Ba₈Si₄₆ has a forbidden gap of 0 eV. It is a metal. Magnesium orthosilicate has a 8.7 eV forbidden gap.